Experimental results

By experiment, one obtains for Cu(NO3)2(H2O)6 (incongruent) a melting point of 24 °C.
Measurements on Pt0.899Ir0.101 (solidus) yield a melting point of 1780 °C.
Measurements on NaH2PO4(H2O)1 yield a melting point of 57.4 °C.
Measurements on TeF6 (cubic) yield a melting point of -38.9 °C.
By experiment, one obtains for Y3Al5O12 (Ia-3d, garnet, doped with 1 at.% Nd) a melting point of 1970 °C.
Measurements on CsF(HF)6 yield a melting point of -42.3 °C.
By experiment, one obtains for HfSi (incongruent) a melting point of 2142 °C.
By experiment, one obtains for MgCl2 (hexagonal) a melting point of 714 °C.
Measurements on Ti2Ni (incongruent, peritectic) yield a melting point of 984 °C.
Measurements on BaZnF4 (Cmc21) yield a melting point of 785 °C.
Measurements on TbB6 (Pm-3m, cubic, CsCl type) yield a melting point of 2340 °C.
By experiment, one obtains for AgCl a melting point of 465 °C.
By experiment, one obtains for Mo2C (hexagonal) a melting point of 2580 °C.
By experiment, one obtains for BaHg13 (incongruent) a melting point of 160 °C.
By experiment, one obtains for CuInGeS4 (cubic) a melting point of 914 °C.
By experiment, one obtains for Ag2S a melting point of 835 °C.
By experiment, one obtains for Ce2S3 a melting point of 1890 °C.
By experiment, one obtains for GeSe a melting point of 667 °C.
Measurements on WO3 (nonstoichiometric compound) yield a melting point of 1473 °C.
By experiment, one obtains for Sc (Im-3m, β (bcc)) a melting point of 1541 °C.
By experiment, one obtains for Cs3CrCl6 a melting point of 812 °C.
Measurements on CoSO4(H2O)7 (incongruent) yield a melting point of 40.7 °C.
Measurements on NH4Al(SO4)2(H2O)12 (cubic) yield a melting point of 93.5 °C.
By experiment, one obtains for As (under own vapour pressure, above 1 atm) a melting point of 814 °C.